Experimental results

Experiment gives Na5.5Mn0.25ZrSi6O16(OH)2 (kapustinite) a monoclinic angle β of 92.4 °.

Experiments find that Gd3Fe28.4V0.6H6.9 (powder) has a monoclinic angle β of 97 °.

Experiment gives Ca0.93Y0.02Ti0.67Al0.25Fe0.02Mg0.02SiO5 (titanite, natural, moderately radiation-damaged, 298 K) a monoclinic angle β of 113.95 °.

Experiments find that Tl2PbGeS4 (monoclinic) has a monoclinic angle β of 94.08 °.

Experiments find that CaAl2Si2O8 (anorthite, triclinic) has a monoclinic angle β of 115.85 °.

Experiment gives V3O5 (low-temperature phase, 298 K) a monoclinic angle β of 109.48 °.

Experiment gives W18O49 (powder, spark plasma sintered) a monoclinic angle β of 115.2 °.

Experiment gives Nb6Se20Br6 a monoclinic angle β of 90.062 °.